Laboratory data

## CdSb (p-type, along [001], 100 K)
Measured results
thermal conductivity: 4.9 W/(m K)

## VC (cubic)
Measured results
thermal conductivity: 10 W/(m K)

## Ge (298 K)
Measured results
thermal conductivity: 60 W/(m K)

## GdVO4 (I41/amd, zircon, 1.3 at% Nd, along a, 300 K)
Measured results
thermal conductivity: 9.6 W/(m K)